Laboratory data

By experiment, one obtains for Rb2Co0.7Mg0.3F4 a Néel temperature of 43 K.
Measurements on MnTe (P63/mmc, NiAs type) yield a Néel temperature of 307 K.
By experiment, one obtains for SmFeO3 (perovskite, Fe sublattice ordering, slightly canted) a Néel temperature of 673 K.
Measurements on TlMnCl3 yield a Néel temperature of 115 K.